Researchers measured Ga0.51In0.49P (with GaAs) and found that its size of the valence band offset is 0.24 eV.
When CuIn0.42Ga0.58Se2 (Ge overlayer on clean ground surface, with Ge, Ge's edge is higher) is measured, the size of the valence band offset is 0.6 eV.
Researchers measured GaAs (GaAs grown on AlAs, with AlAs) and found that its size of the valence band offset is 0.5 eV.
When Ge ((001) face, with GaAs, Ge's edge is higher) is measured, the size of the valence band offset is 0.53 eV.
When Si (conventional thermal oxide about 2 nm, unannealed, with SiO2) is measured, the size of the valence band offset is 4.7 eV.
Researchers measured In0.53Ga0.47As (low temperature, about 0 K, with InP, In0.53Ga0.47As's edge is higher, 0 K) and found that its size of the valence band offset is 0.36 eV.
When CuI (with Ga2O3) is measured, the size of the valence band offset is 0.25 eV.
When Al0.2Ga0.8N (P63mc, wurtzite, with GaN, GaN's edge is higher) is measured, the size of the valence band offset is 0.2 eV.
Researchers measured Al0.48In0.52As (with Ga0.47In0.53As) and found that its size of the valence band offset is 0.21 eV.
Researchers measured GaAs (with Ga0.51In0.49P, GaAs's edge is higher) and found that its size of the valence band offset is 0.28 eV.
Researchers measured HfO2 (with GaAs, GaAs's edge is higher) and found that its size of the valence band offset is 2.9 eV.
Researchers measured ZnO (CdS evaporated on sputtered polycrystalline ZnO, with CdS, CdS's edge is higher, 298 K) and found that its size of the valence band offset is 1.1 eV.
When Ga2O3 (polycrystalline In2O3 by ALD, with In2O3) is measured, the size of the valence band offset is 0.45 eV.
Researchers measured HfO2 (approximate, before 650 C anneal, with Ge, Ge's edge is higher) and found that its size of the valence band offset is 3 eV.
When ZnSe (type II, with BeTe) is measured, the size of the valence band offset is 0.8 eV.
When Ge ((110) face, Ge grown on cleaved GaAs at 320 C, with GaAs) is measured, the size of the valence band offset is 0.42 eV.
When Ga2O3 (polycrystal, polycrystalline Ga2O3, by oxidation, with GaN, GaN's edge is higher) is measured, the size of the valence band offset is 1.4 eV.
When GaN (film, wurtzite, GaN grown on InN, c-plane sapphire substrate, with InN, InN's edge is higher) is measured, the size of the valence band offset is 0.59 eV.
Researchers measured InN (film, In/Ga-polar interface, includes polarization dipole, with GaN, InN's edge is higher) and found that its size of the valence band offset is 1 eV.
Researchers measured Si (amorphous, film, hydrogenated amorphous Si (12-17% H) on crystalline Si, average over dopings and thicknesses, with Si) and found that its size of the valence band offset is 0.46 eV.
When LaAlO3 (with SiO2, LaAlO3's edge is higher) is measured, the size of the valence band offset is 2.5 eV.
When Al0.48In0.52As (lattice-matched heterostructure, with Ga0.47In0.53As, Ga0.47In0.53As's edge is higher) is measured, the size of the valence band offset is 0.21 eV.
Researchers measured HfO2 (film, oxide grown by MOCVD, with Ge, Ge's edge is higher) and found that its size of the valence band offset is 3 eV.
Researchers measured HfO2 (with GaAs, GaAs's edge is higher) and found that its size of the valence band offset is 2.1 eV.
Researchers measured HfO2 (film, with InGaZnO4, InGaZnO4's edge is higher) and found that its size of the valence band offset is 0.47 eV.
When GaAs (with Al0.3Ga0.7As) is measured, the size of the valence band offset is 0.14 eV.
When ZnTe (with CdTe, ZnTe's edge is higher) is measured, the size of the valence band offset is 0.1 eV.
When GaN (P63mc, wurtzite, type I alignment, uncertainty 0.5 eV, with AlN, GaN's edge is higher) is measured, the size of the valence band offset is 0.9 eV.
When AlAs ((100) face, grown by MBE, with GaAs) is measured, the size of the valence band offset is 0.45 eV.
When ZnO (film, with ZnS, ZnS's edge is higher, 298 K) is measured, the size of the valence band offset is 1.7 eV.
Researchers measured Si (thermally thin gate oxide, tunnelling barrier height, with SiO2, Si's edge is higher) and found that its size of the valence band offset is 4.5 eV.
When InP (with Ge, Ge's edge is higher) is measured, the size of the valence band offset is 0.69 eV.